Values from experiment

Fe2SiO4 (Pnma, olivine, one of four bonds in tetrahedron, for Si-O) by measurement -> bond length 1.649 Å
RbHSeO4 (Se-OH, O is H donor and metal-coordinated, for Se-O) by measurement -> bond length 1.716 Å
SiO2 (for Si-O) by measurement -> bond length 1.6 Å
K8Nb7P7O39 (P-1, shortest at P3 site, average structure of modulated phase, for P-O, 293 K) by measurement -> bond length 1.505 Å
V3O5 (P2/c, low-temperature monoclinic, V(22)-O(11), two bonds, for V-O, 298 K) by measurement -> bond length 2.0414 Å
Ba1.14Mo8O16 (Mo1-O4 edge, regular cluster, for Mo-O) by measurement -> bond length 2.143 Å
Ca9Si16O40(OH)2(H2O)14 (Z-phase, average over silicate tetrahedra, for Si-O) by measurement -> bond length 1.62 Å
Y0.4Pr0.6Ba2Cu3O7 (orthorhombic, Cu(1)-O(4) bond, for Cu-O) by measurement -> bond length 1.9566 Å
Na (for Na-Na, 5 K) by measurement -> bond length 3.659 Å
KLiPt(CN)4(H2O)2 (Pna21, intra-chain Pt-Pt stacking distance, for Pt-Pt) by measurement -> bond length 3.2 Å
SbF5 (mean bridging Sb-F, tetrameric units, for Sb-F) by measurement -> bond length 2.03 Å
K3Na(CrO4)2 (P-3m1, shortest Cr-O, uncorrected for thermal motion, for Cr-O) by measurement -> bond length 1.619 Å
Li2Mg2(WO4)3 (Pnma, average over MgO6 octahedra, for Mg-O) by measurement -> bond length 2.0908 Å
LiNbO3 (ferroelectric, longer of two Li-O distances in octahedron, for Li-O, 297 K) by measurement -> bond length 2.238 Å
CoSbS (Pbca, pararammelsbergite type, shortest of three, for Co-Sb, 298 K) by measurement -> bond length 2.521 Å
Ta3B4 (pair in double B chain, for B-B) by measurement -> bond length 1.54 Å
KSnOPO4 (shortest bond, Sn2 site (Sn2-OS1), for Sn-O) by measurement -> bond length 1.957 Å
ScBO3 (R-3c, calcite, for B-O) by measurement -> bond length 1.3752 Å
Ti3Ir (Pm-3n, A15, for Ti-Ti) by measurement -> bond length 2.51 Å
Se (R-3, rhombohedral (Se6 rings), average, for Se-Se) by measurement -> bond length 2.356 Å
KMnCl3(H2O)2 (P-1, triclinic, Cl2 site, for Mn-Cl) by measurement -> bond length 2.49 Å
NiSO4(H2O) (shortest metal-oxygen distance in octahedron, for Ni-O) by measurement -> bond length 2.02 Å
Co81P19 (amorphous, for P-Co) by measurement -> bond length 2.32 Å
Fe0.5Ni0.5As2 (for As-As, 298 K) by measurement -> bond length 2.475 Å